Reported measurements

[experimental] PbSO4PbO (monoclinic, least principal value): refractive index = 1.93
[experimental] FeO(OH) (Cmc21, at 589 nm, lepidocrocite, γ, middle principal value): refractive index = 2.2
[experimental] CaI2 (at 589 nm, least principal value): refractive index = 1.652
[experimental] (NH4)4Ce(SO4)4 (at 589 nm, least principal value): refractive index = 1.57
[experimental] MgF2 (film, at 589 nm): refractive index = 1.39
[experimental] PbFe6(SO4)4(OH)12 (at 589 nm, plumbojarosite, along c): refractive index = 1.784
[experimental] TiO2 (P42/mnm, at 1014 nm, rutile, along c, 293 K): refractive index = 2.747
[experimental] K4Mg4Cl4(SO4)4(H2O)11 (at 589 nm, kainite, middle principal value): refractive index = 1.505
[experimental] KFe(SO4)2(H2O)4 (at 589 nm, middle principal value): refractive index = 1.602
[experimental] CaAl2Si2O8 (at 589 nm, anorthite, mineral, up to 10% albite, middle principal value): refractive index = 1.58
[experimental] (CaO)3(Fe2O3)(CaSO4)3(H2O)31 (at 589 nm, along c): refractive index = 1.492
[experimental] Mg3(OH)2(Si2O5)2 (at 589 nm, middle principal value): refractive index = 1.575